Measured properties

## VF5 (orthorhombic)
Experimental results
formation enthalpy: -1481 kJ/mol

## CuF2 (298 K)
Experimental results
formation enthalpy: -543 kJ/mol

## FeO
Experimental results
formation enthalpy: -273.3 kJ/mol

## LiH (cubic, 298 K)
Experimental results
formation enthalpy: -90.7 kJ/mol

## NaAlCO3(OH)2 (dawsonite, 298.15 K)
Experimental results
formation enthalpy: -1964 kJ/mol

## Tl2O (298 K)
Experimental results
formation enthalpy: -178 kJ/mol

## Sn (Fd-3m, α (grey), 298 K)
Experimental results
formation enthalpy: -2.09 kJ/mol

## Ca3(PO4)2 (298 K)
Experimental results
formation enthalpy: -4137.6 kJ/mol

## FeO (298 K)
Experimental results
formation enthalpy: -272.2 kJ/mol

## Be2SiO4 (298 K)
Experimental results
formation enthalpy: -2145.6 kJ/mol

## KHF2 (tetragonal, 298 K)
Experimental results
formation enthalpy: -920.1 kJ/mol

## BaUO4
Experimental results
formation enthalpy: -1997.1 kJ/mol